Table 7. Forbidden gap of some solids
Material	Eg (eV)
Li₂SnS₃	2.38
NpRh₂Sn	0
CsSnCl₃	2.8
Rb₂Hg₃Sn₂S₈	2.4